Values from experiment

composition	refractive index (measured)
CdTe (at 23350 nm, cubic (-43m))	2.6
MgFe4(OH)2(SO4)6(H2O)20 (at 589 nm, least principal value)	1.5
BaSO4 (at 589 nm, barite, greatest principal value, 473 K)	1.6
Mn3Al2(SiO4)3 (at 589 nm, spessartine, natural mineral)	1.8
Fe2SiO4 (at 589 nm, fayalite, single value)	1.9
InN (P63mc, wurtzite, near band gap energy, 298 K)	2.9
CaCO3(H2O)6 (at 589 nm, monoclinic, middle principal value)	1.5
Mg2Al4Si5O18 (at 589 nm, cordierite, middle principal value)	1.5
CsMn(SO4)2(H2O)12 (at 589 nm)	1.5
Al2(PO4)(SO4)OH(H2O)9 (at 589 nm, sanjuanite, greatest principal value)	1.5
NaB3O5(H2O)2 (at 589 nm, ameghinite, greatest principal value)	1.5
Au (film, at 1070 nm)	0.25
CdBr2 (at 589 nm, middle principal value)	2
AlAs (at 850 nm)	3
Ta2O5 (film, at 550 nm, dual ion beam sputtered, after annealing)	2.1
KF (Fm-3m, n infinity, electronic limit, no wavelength)	1.4
SiO2 (at 718.9 nm, quartz, absolute index (relative to vacuum), in the basal plane, 228 K)	1.5
SiO2 (amorphous, at 190.7 nm, glass)	1.6
Gd2O3 (film, at 1500 nm, indicative, varies with preparation)	1.9
BN (hexagonal)	1.8
CuCl (cubic -43m)	2
S (at 397 nm, orthorhombic (rhombic), middle principal value)	2.1
Si3N4 (amorphous, film, at 550 nm, LPCVD at 750 °C, contains some hydrogen)	2
PbB4O7 (Pmn21, at 589 nm, lower of two listed indices)	1.9
Ca(UO2)3(CO3)(OH)6(H2O)3 (at 589 nm, urancalcarite, middle principal value)	1.7
TiN0.6C0.4 (at 400 nm)	1.2
Ca2Mg5Si8O22(OH)2 (at 589 nm, tremolite, middle principal value)	1.6
NH4NO3 (at 589 nm, hexagonal, stable below -18 C, in the basal plane)	1.5
SiC (P63mc, at 467 nm, 4H, along c)	2.8
Cu(ClO4)2(H2O)6 (at 589 nm, middle principal value)	1.5
Na3AlF6 (at 589 nm, cryolite, monoclinic, least principal value)	1.3
(UO3)4(H2O)5 (at 589 nm, orthorhombic, greatest principal value)	1.9